Measurements on Ti (Im-3m, β, bcc, for Ti) yield a diffusion prefactor D0 of 1.09 cm²/s.
Measurements on SiO2 (amorphous, isotope 20Ne, for Ne, 673 to 1473 K) yield a diffusion prefactor D0 of 0.000221 cm²/s.
Measurements on NaAlSi3O8 (for O, 623 to 1073 K) yield a diffusion prefactor D0 of 2.3e-09 cm²/s.
By experiment, one obtains for Ge (for Sb, 1000 to 1200 K) a diffusion prefactor D0 of 3.6 cm²/s.
By experiment, one obtains for Pd (for H) a diffusion prefactor D0 of 0.026 cm²/s.
By experiment, one obtains for Ag (fcc, low-temperature part of curved Arrhenius plot, for Ag, 594 to 994 K) a diffusion prefactor D0 of 0.046 cm²/s.
Measurements on Pd (alpha-phase Pd-H, for H) yield a diffusion prefactor D0 of 0.0029 cm²/s.
Measurements on PbS (Pb excess 1e18 per cm3, n-type, for Pb, 773 to 1073 K) yield a diffusion prefactor D0 of 2.5e-05 cm²/s.
Measurements on Fe0.86V0.14 (polycrystal, for V, 1273 to 1723 K) yield a diffusion prefactor D0 of 2.12 cm²/s.
By experiment, one obtains for Ti (Im-3m, bcc, commercial Ti, purity 99.7%, for Nb, 1269 to 1537 K) a diffusion prefactor D0 of 0.005 cm²/s.
By experiment, one obtains for Cu (fcc, for Cu) a diffusion prefactor D0 of 0.62 cm²/s.
Measurements on Si (interstitial diffusion, for H) yield a diffusion prefactor D0 of 0.0094 cm²/s.
Measurements on Cr (for N) yield a diffusion prefactor D0 of 0.016 cm²/s.
Measurements on ZnS (self-diffusion, Zn pressure 1 atm, reassessed data, for Zn, 1200 to 1346 K) yield a diffusion prefactor D0 of 3000000 cm²/s.
Measurements on AgBr (for Br, 523 to 623 K) yield a diffusion prefactor D0 of 0.05 cm²/s.
By experiment, one obtains for NaCl (extrinsic range, impurity-controlled, for Na) a diffusion prefactor D0 of 1.6e-06 cm²/s.
Measurements on Zn (for Zn, along c, 573 to 673 K) yield a diffusion prefactor D0 of 0.1 cm²/s.
Measurements on Ti0.9Fe0.1 (β, chemical diffusion, for Fe, 973 to 1573 K) yield a diffusion prefactor D0 of 0.77 cm²/s.
Measurements on NaAl11O17 (β-alumina, for O, in the basal plane, 623 to 771 K) yield a diffusion prefactor D0 of 1.2e-05 cm²/s.
By experiment, one obtains for Pb (Fm-3m, fcc, for Pb) a diffusion prefactor D0 of 0.28 cm²/s.
Measurements on AgCl (below 350 C, for Zn) yield a diffusion prefactor D0 of 0.053 cm²/s.
Measurements on Si (intrinsic, for Sn) yield a diffusion prefactor D0 of 32 cm²/s.
By experiment, one obtains for Fe0.9957Mn0.0043 (polycrystal, fcc, for Ni) a diffusion prefactor D0 of 0.495 cm²/s.
By experiment, one obtains for Ni (chemical diffusion, below 1 at.% Mg, for Mg, 1323 to 1573 K) a diffusion prefactor D0 of 0.44 cm²/s.